Values from experiment

Researchers measured Ga2O3 (C2/m, β, direct) and found that its band gap is 4.9 eV.

Researchers measured Cu2CdGeSe4 (orthorhombic) and found that its band gap is 1.2 eV.

Researchers measured SiC (cubic, indirect, 300 K) and found that its band gap is 2.2 eV.

Researchers measured FeSi2 (thermal gap extrapolated to 0 K, intrinsic resistivity, 0 K) and found that its band gap is 0.88 eV.

When P (black phosphorus, bulk) is measured, the band gap is 0.3 eV.

When AlAs (indirect, 300 K) is measured, the band gap is 2.17 eV.

Researchers measured AlAs (indirect, to X, 300 K) and found that its band gap is 2.15 eV.

Researchers measured CdSe (P63mc, wurtzite, at Γ) and found that its band gap is 1.73 eV.

When GaAs (direct, extrapolated to 0 K, Varshni fit, 0 K) is measured, the band gap is 1.52 eV.

Researchers measured CdTe (zincblende, direct, 300 K) and found that its band gap is 1.5 eV.

Researchers measured SiC (R3m, 15R, indirect, exciton energy gap, exciton binding energy not added, photoluminescence, 6 K) and found that its band gap is 2.99 eV.

Researchers measured InSb (direct, at the zone centre) and found that its band gap is 0.23 eV.

Researchers measured CdGa2S4 (I-4, defect chalcopyrite, indirect, E perpendicular to c, polarized optical absorption, in the basal plane) and found that its band gap is 3.07 eV.

When ZnO (direct) is measured, the band gap is 3.28 eV.

When GaN0.005As0.915Sb0.08 (film, approximate value, HBT base layer) is measured, the band gap is 1.2 eV.

Researchers measured Si (indirect, optical absorption, 298 K) and found that its band gap is 1.06 eV.

When HgIn2S4 (Fd-3m, spinel) is measured, the band gap is 2.0 eV.

Researchers measured WSe2 (monolayer, quasiparticle gap, on epitaxial graphene, scanning tunneling spectroscopy, 298 K) and found that its band gap is 1.87 eV.

When CdTe (F-43m, zinc blende) is measured, the band gap is 1.57 eV.

When Hg5In2Te8 (B3 with superlattice, 298 K) is measured, the band gap is 0.7 eV.

When Cd2GeO4 (indirect) is measured, the band gap is 3.15 eV.

When P (black, orthorhombic, linear extrapolation to 0 K) is measured, the band gap is 0.33 eV.

When GaN (film, strained Mg-doped layer, free exciton energy plus exciton binding energy, reflectance, 1.7 K) is measured, the band gap is 3.49 eV.

Researchers measured ZnGeN2 (film, onset of inelastic loss, cation disorder likely, XPS N 1s energy loss) and found that its band gap is 3.0 eV.

Researchers measured InP (film, p-type (Zn-doped), heteroepitaxial, band-to-band emission peak, photoluminescence, 13 K) and found that its band gap is 1.42 eV.

Researchers measured CuInSe2 (A exciton energy plus 17 meV binding energy, p-type, photoluminescence, 1.5 K) and found that its band gap is 1.06 eV.

Researchers measured Cu2ZnSn(S0.03Se0.97)4 (film, Cu-poor Zn-rich film, Cu/(Zn+Sn)=0.8, Zn/Sn=1.22) and found that its band gap is 1.04 eV.

When Ga0.6In0.4Sb (polycrystal, electrical and optical, 300 K) is measured, the band gap is 0.4 eV.

When AlP (approximate, from 506 nm emission, fluorescence) is measured, the band gap is 2.44 eV.

Researchers measured CuInTe2 and found that its band gap is 0.96 eV.

When GaSb (rounded value) is measured, the band gap is 0.8 eV.

When La2O3 (approximate) is measured, the band gap is 6.4 eV.